Laboratory data

As measured, Fe2O3 (crystalline) is found to have an optical gap of 1.9 eV.
As measured, CuYO2 is found to have an optical gap of 3.5 eV.
As measured, In2O3 (film, printed 2D film about 3.2 nm thick, optical absorption) is found to have an optical gap of 3.7 eV.
TiO2 (powder, UV-vis absorption) was studied experimentally, and its optical gap equals 3.2 eV.